ZrAl is metallic, so its bandgap is 0 eV.

Ce₃Al has a bandgap of 0 eV. It is a metal.